Reported measurements

## GaP (first acceptor, substitutional, for Co)
Measured results
defect level above the valence band: 0.41 eV